Measured properties

- Cu (from measured elastic properties): transverse speed of sound (experimental) 2260 m/s
- Fe (Armco iron, 298 K): transverse speed of sound (experimental) 3240 m/s
- Pb(Mg0.3333Nb0.6667)0.7Ti0.3O3 (ceramic, after DC poling): transverse speed of sound (experimental) 1862 m/s
- SiO2 (amorphous, fused quartz, 298 K): transverse speed of sound (experimental) 3758 m/s